Reported measurements

When Ho is measured, the transverse speed of sound is 1.9 km/s.